Values from experiment

formula & method & elastic constant C55 [GPa] \\
\hline
Mg0.84Fe0.16SiO3 (orthorhombic) & experiment & 76.4 \\